Q: What optical gap has been measured for CdS (hexagonal, approximate absorption threshold, direct, 298 K)?
A: 2.4 eV.

Q: What optical gap has been measured for ZnLu2S4 (Er2MnS4 type, optical absorption)?
A: 3.7 eV.

Task: give the experimental result for Cu2O (film, SILAR film, bath pH 3.45, 729 nm thick).
Answer: optical gap 2.1 eV

Task: give the experimental result for Nd2O3 (Ia-3, film, C-form, UV absorption edge, 298 K).
Answer: optical gap 4.0 eV

Task: give the experimental result for ZnS (optical width of forbidden band).
Answer: optical gap 3.7 eV

Task: give the experimental result for TiO2 (I41/amd, film, anatase, indirect, doped with nominal 0.25 at.% Sm, Tauc plot).
Answer: optical gap 3.33 eV

Q: What optical gap has been measured for TiO2 (film, anatase, sol-gel, two layers, annealed at 600 C, nanocrystalline, partly porous)?
A: 3.5 eV.

Task: give the experimental result for ZnO (film, Al-doped, aerosol-assisted CVD from methanol and ethyl acetate).
Answer: optical gap 3.24 eV

Task: give the experimental result for TiO2 (film, Nb-doped, PLD film).
Answer: optical gap 3.0 eV

Task: give the experimental result for ZnO (approximate; linear fit extrapolated to 0 K, optical absorption, 0 K).
Answer: optical gap 3.37 eV

Task: give the experimental result for Si (amorphous, film, hydrogenated a-Si:H, 10% H, Tauc plot).
Answer: optical gap 1.64 eV

Task: give the experimental result for Bi2Se3 (film, direct allowed, nanocrystalline chemically deposited film, ATR absorption, 298 K).
Answer: optical gap 0.35 eV

Task: give the experimental result for CeRu4P12 (Im-3, filled skutterudite, optical).
Answer: optical gap 0.2 eV

Task: give the experimental result for In2O3 (film, 4.7e+20 carriers per cm³, degenerate n-type, thermally evaporated).
Answer: optical gap 3.56 eV

Q: What optical gap has been measured for Si (amorphous, film, Tauc gap, annealed, 298 K)?
A: 1.4 eV.

Q: What optical gap has been measured for Fe0.25Ti0.75O1.875 (amorphous, film, metal ratio given, oxygen content from full oxidation)?
A: 2.95 eV.